Reported measurements

Experiment gives RbBr (Fm-3m, rock salt, 295 K) a volume thermal expansion coefficient of 116.75 10⁻⁶/K.
Experiment gives NaCl (550 K) a volume thermal expansion coefficient of 142.52 10⁻⁶/K.
Experiment gives PCl5 (90 to 194 K) a volume thermal expansion coefficient of 220 10⁻⁶/K.
Experiment gives SO3 (γ, 83 to 195 K) a volume thermal expansion coefficient of 280 10⁻⁶/K.
Experiments find that Dy (P63/mmc, α hcp, 297 K) has a volume thermal expansion coefficient of 29.8 10⁻⁶/K.
Experiment gives ZnFe2O4 (Fd-3m, spinel, extrapolated to zero pressure) a volume thermal expansion coefficient of 27.5 10⁻⁶/K.
Experiments find that SiO2 (α quartz, 673 K) has a volume thermal expansion coefficient of 69 10⁻⁶/K.
Experiment gives HIO3 (83 to 195 K) a volume thermal expansion coefficient of 110 10⁻⁶/K.
Experiment gives Ho5Co6Sn18 (I41/acd, polycrystal, Tb5Rh6Sn18 type, 295 to 318 K) a volume thermal expansion coefficient of 33.7 10⁻⁶/K.
Experiment gives KH2PO4 (KDP type, mean over the temperature range investigated) a volume thermal expansion coefficient of 100.4 10⁻⁶/K.
Experiment gives Ag a volume thermal expansion coefficient of 55.2 10⁻⁶/K.
Experiments find that SrB2Si2O8 (powder, pekovite, 303 K) has a volume thermal expansion coefficient of 15.1 10⁻⁶/K.
Experiments find that AsI3 (78 to 194 K) has a volume thermal expansion coefficient of 170 10⁻⁶/K.
Experiment gives CaF2 (fluorite, 313 K) a volume thermal expansion coefficient of 57.4 10⁻⁶/K.
Experiments find that Sn (I41/amd, β (white tin, tetragonal), 323 K) has a volume thermal expansion coefficient of 69.2 10⁻⁶/K.
Experiment gives Bi2Te3 (300 K) a volume thermal expansion coefficient of 52 10⁻⁶/K.
Experiment gives ZnAl2O4 (Fd-3m, powder, spinel, 298 to 1100 K) a volume thermal expansion coefficient of 31.2 10⁻⁶/K.
Experiments find that Mn3Al2(SiO4)3 (spessartine, 293 to 673 K) has a volume thermal expansion coefficient of 24.7 10⁻⁶/K.
Experiment gives Au (300 K) a volume thermal expansion coefficient of 42.3 10⁻⁶/K.
Experiment gives Pb (500 K) a volume thermal expansion coefficient of 99 10⁻⁶/K.
Experiments find that Ni (293 K) has a volume thermal expansion coefficient of 38.1 10⁻⁶/K.
Experiment gives K2CO3 (solidified melt, 90 to 195 K) a volume thermal expansion coefficient of 90 10⁻⁶/K.
Experiments find that Tb (P63/mmc, α, close-packed hexagonal, 297 K) has a volume thermal expansion coefficient of 31 10⁻⁶/K.
Experiments find that KCl (295 K) has a volume thermal expansion coefficient of 111 10⁻⁶/K.
Experiment gives BN (hexagonal, constant value above 1300 K, 1300 K) a volume thermal expansion coefficient of 42.9 10⁻⁶/K.
Experiments find that Pb (75 K) has a volume thermal expansion coefficient of 73.2 10⁻⁶/K.
Experiment gives Fe2O3 (R-3c, hematite (corundum), 293 to 673 K) a volume thermal expansion coefficient of 23.8 10⁻⁶/K.
Experiment gives MgO (periclase, 298 K) a volume thermal expansion coefficient of 31.1 10⁻⁶/K.
Experiment gives Mg1.8Fe0.2SiO4 (Pnma, olivine, 1000 K) a volume thermal expansion coefficient of 37.1 10⁻⁶/K.
Experiments find that Fe3O4 (magnetite, 293 to 843 K) has a volume thermal expansion coefficient of 20.6 10⁻⁶/K.
Experiment gives Y2(WO4)3 (Pbcn, orthorhombic, 15 to 1073 K) a volume thermal expansion coefficient of -20.9 10⁻⁶/K.
Experiments find that Sc (P63/mmc, α, close-packed hexagonal, 297 K) has a volume thermal expansion coefficient of 30.5 10⁻⁶/K.